Values from experiment

When Tl2Ba2CuO6 (approximate) is measured, the superconducting temperature is 90 K.

Researchers measured Nb3Rh0.7Pt0.3 (Pm-3n, Cr3Si type) and found that its superconducting temperature is 5.1 K.